Reported measurements

compound & method & superconducting temperature [K] \\
\hline
V3Si (zero-disorder value) & experiment & 17.5 \\
Ag0.2In0.8Te & experiment & 1 \\
YbMo6S8 (hR15) & experiment & 9.2 \\
YBa2Cu2.77Fe0.23O7.13 (tetragonal) & experiment & 40 \\
Hg (solid, zero magnetic field) & experiment & 4.17 \\
Bi2Sr2CaCu2O8 (Bi2212, approximate, varies with oxygen content) & experiment & 90 \\
Zr0.77Rh0.23 (polycrystal, hexagonal transition phase, metastable phase from annealing the noncrystalline alloy, approximate) & experiment & 6.5 \\
La1.8Sr0.2CuO4 (overdoped) & experiment & 34 \\
(V0.99Mn0.01)3Si (Pm-3n, Cr3Si type) & experiment & 16.25 \\
YBa2Cu3O7 (onset; nominal O7) & experiment & 85 \\
Bi1.64Pb0.36Sr2CaCu2O8 (polycrystal, Bi-2212, midpoint of resistive transition, Ar-annealed) & experiment & 90.5 \\
Bi2Sr2Ca2Cu3O10 (film, 2223, sputtered layer-by-layer, postannealed in O2) & experiment & 110 \\
Nb80Si16B4 (amorphous) & experiment & 4.7 \\
V (bcc) & experiment & 5.3 \\
UPd2Al3 (standard sample, narrow NQR linewidth) & experiment & 1.98 \\
Sn (isotopically enriched, average mass 113.6) & experiment & 3.808 \\
Nb3Ge (amorphous, film, sputtered or evaporated) & experiment & 3.6 \\
Pt2Y (Fd-3m, C15) & experiment & 1.7 \\
Nb0.25V0.75 & experiment & 3.87 \\
HoBa2Cu3O7 (orthorhombic 1-2-3, zero resistance) & experiment & 92.2 \\
Sn (isotopically enriched, mean atomic mass 123.01) & experiment & 3.6651 \\
Zr3RhH5.5 (amorphous, made by hydriding liquid-quenched amorphous Zr3Rh) & experiment & 1.21 \\
Ba2TmCu3O7 & experiment & 90 \\
Ba24Si100 (P4132, sample made under high pressure) & experiment & 1.4 \\
Tl2Ba2CaCu2O8 (Tl2212, onset) & experiment & 112 \\
Zn & experiment & 0.852 \\
(Fe2As2)(Ca6(Al0.33Ti0.67)4O11) (polycrystal, onset, nominal composition) & experiment & 38 \\
GdMo6Se8 (Chevrel (PbMo6S8 type)) & experiment & 5.6 \\
YBa2Cu2.9Co0.1O7 (onset; nominal O7) & experiment & 90 \\
Ta0.35Nb0.35Hf0.1Zr0.1Ti0.1 (Im-3m, bcc) & experiment & 8 \\
HgBa2CuO4 (film, epitaxial, in situ sputtered) & experiment & 40 \\
TlBa2Ca3Cu4O11 (approximate) & experiment & 108 \\